Experimental results

Measurements on CuInSe2 (chalcopyrite) yield an electron affinity of 4.15 eV.
By experiment, one obtains for CdTe (p-type) an electron affinity of 4.28 eV.
Measurements on InSb (approximate value) yield an electron affinity of 4.59 eV.
Measurements on Li3Sb (hexagonal, n-type photocathode) yield an electron affinity of 2.9 eV.
Measurements on SnO2 yield an electron affinity of 5 eV.
Measurements on SiO2 yield an electron affinity of 1.1 eV.
Measurements on C (graphite) yield an electron affinity of 4.6 eV.
By experiment, one obtains for ZnO (n-type) an electron affinity of 4.3 eV.
Measurements on Ge (Fd-3m, diamond, 300 K) yield an electron affinity of 4.13 eV.
By experiment, one obtains for BaO (approximate, oxide cathode) an electron affinity of 0.6 eV.
By experiment, one obtains for Cs3Sb (approximate) an electron affinity of 0.45 eV.
By experiment, one obtains for Xe (solid) an electron affinity of 0.4 eV.